{"formula": "SmTiO3 (orthorhombic perovskite)", "source": "lab-measured", "unit cell": "a = 5.468 Å, b = 5.665 Å, c = 7.737 Å"}
{"formula": "CsTa3O8 (R-3m)", "source": "lab-measured", "unit cell": "a = 7.473 Å, c = 42.78 Å"}
{"formula": "P14Pd72Zn14 (P4/mmm, powder, AsPd5Tl type)", "source": "lab-measured", "unit cell": "a = 3.861 Å, c = 6.727 Å"}
{"formula": "TiSi2 (orthorhombic)", "source": "lab-measured", "unit cell": "c = 8.54 Å"}
{"formula": "MnS2 (hauerite)", "source": "lab-measured", "unit cell": "a = 6.101 Å"}
{"formula": "FeTe2 (marcasite type)", "source": "lab-measured", "unit cell": "a = 5.268 Å, b = 6.273 Å, c = 3.879 Å"}
{"formula": "Ba8Ga16Si30 (Pm-3n, type-I clathrate, 298 K)", "source": "lab-measured", "unit cell": "a = 10.553 Å"}
{"formula": "Mo0.4Fe2.6B (P42/n, Ti3P type)", "source": "lab-measured", "unit cell": "a = 8.634 Å, c = 4.281 Å"}
{"formula": "Al10Fe2Nd (Al10Fe2Yb type)", "source": "lab-measured", "unit cell": "a = 9.006 Å, b = 10.206 Å, c = 9.069 Å"}
{"formula": "Yb2Ni2Ga (Mo2NiB2 type)", "source": "lab-measured", "unit cell": "a = 5.297 Å, b = 8.403 Å, c = 4.167 Å"}
{"formula": "La0.79Ca0.21MnO3 (polycrystal, pseudocubic monoclinic subcell, quenched from 1200 C, Mn valence 3.239)", "source": "lab-measured", "unit cell": "a = 3.89 Å, b = 3.889 Å, c = 3.88 Å"}
{"formula": "TbB4 (P4/mbm, UB4 type)", "source": "lab-measured", "unit cell": "a = 7.122 Å, c = 4.032 Å"}
{"formula": "FeS2 (Pa-3, pyrite)", "source": "lab-measured", "unit cell": "a = 5.404 Å"}
{"formula": "PbCu(VO4)(OH) (mottramite)", "source": "lab-measured", "unit cell": "a = 7.711 Å, b = 9.249 Å, c = 6.035 Å"}
{"formula": "Dy4Al2O9", "source": "lab-measured", "unit cell": "a = 7.432 Å, b = 10.533 Å, c = 11.089 Å"}
{"formula": "MgAl0.2Mn1.8O4 (powder, tetragonal spinel)", "source": "lab-measured", "unit cell": "c = 9.04 Å"}
{"formula": "Cd(OH)2 (γ, 133 K)", "source": "lab-measured", "unit cell": "a = 5.664 Å, b = 10.223 Å, c = 3.404 Å"}
{"formula": "Nb0.679Zr0.234V0.087 (bcc β solid solution, 99% cold-worked)", "source": "lab-measured", "unit cell": "a = 3.379 Å"}
{"formula": "KH2AsO4 (at the phase transition temperature, 95 K)", "source": "lab-measured", "unit cell": "a = 7.603 Å, c = 7.101 Å"}
{"formula": "LaNi4.5Al0.5 (P6/mmm, CaCu5 type)", "source": "lab-measured", "unit cell": "a = 5.049 Å"}
{"formula": "Sc2O2S (P63/mmc)", "source": "lab-measured", "unit cell": "a = 3.52 Å, c = 12.519 Å"}
{"formula": "Mg2Al2SiO6(OH)2 (HAPY, ideal formula, Mg:Al:Si close to 2:2:1)", "source": "lab-measured", "unit cell": "a = 9.88 Å, b = 11.7 Å, c = 5.11 Å"}
{"formula": "LiF (Fm-3m, NaCl type (B1))", "source": "lab-measured", "unit cell": "a = 4.018 Å"}
{"formula": "Pd2Ge (Fe2P type)", "source": "lab-measured", "unit cell": "a = 6.673 Å, c = 3.386 Å"}